Measured properties

CoSb3 (skutterudite) by measurement -> thermal conductivity 10 W/(m K)
C (graphite, 273 to 373 K) by measurement -> thermal conductivity 132 W/(m K)
Ga2O3 (β, undoped, Czochralski-grown, along [001], 298 K) by measurement -> thermal conductivity 17.6 W/(m K)
BN (ceramic, hot-pressed, perpendicular to pressing direction, 373 K) by measurement -> thermal conductivity 31 W/(m K)
BeO (ceramic, 2% porosity, 2200 K) by measurement -> thermal conductivity 15.2 W/(m K)
SiO2 (amorphous, fused quartz, 873 K) by measurement -> thermal conductivity 2.3 W/(m K)
Al2O3 (R-3c, sapphire, 298 K) by measurement -> thermal conductivity 40 W/(m K)
Ni0.78Cr0.22 (composition converted from weight %, 673.15 K) by measurement -> thermal conductivity 18.957 W/(m K)
CaSO4(H2O)2 (gypsum, approximate value for the rock-forming mineral) by measurement -> thermal conductivity 1.3 W/(m K)
Mg (373 K) by measurement -> thermal conductivity 167.47 W/(m K)
AlN (ceramic, hot-pressed with Y2O3 sintering aid, 0% porosity) by measurement -> thermal conductivity 270 W/(m K)
U (673 K) by measurement -> thermal conductivity 32.6 W/(m K)
BN (cubic, natural boron isotope abundance, approximate, 298 K) by measurement -> thermal conductivity 850 W/(m K)
Au0.703Cu0.297 (composition converted from wt%, 373 K) by measurement -> thermal conductivity 67.4 W/(m K)
Pu0.965Ga0.035 (δ, 673 K) by measurement -> thermal conductivity 16.92 W/(m K)
SiO2 (quartz, in the basal plane, 373 K) by measurement -> thermal conductivity 5.58 W/(m K)
Cr (highest-purity specimen, 1200 K) by measurement -> thermal conductivity 62 W/(m K)
As (500 K) by measurement -> thermal conductivity 35 W/(m K)
TlGdTe2 (R-3m, α-NaFeO2 type, lattice part) by measurement -> thermal conductivity 0.3 W/(m K)
Ir (273 K) by measurement -> thermal conductivity 149 W/(m K)
MgO (Fm-3m, periclase, 823 K) by measurement -> thermal conductivity 13.9 W/(m K)
SnSe (Pnma, hole-doped with Na, total, along b, 300 K) by measurement -> thermal conductivity 1.65 W/(m K)
Si3N4 (ceramic, hot isostatically pressed, dense) by measurement -> thermal conductivity 32 W/(m K)
Ag0.01Sn0.99Se0.85S0.15 (polycrystal, lattice part, 823 K) by measurement -> thermal conductivity 0.11 W/(m K)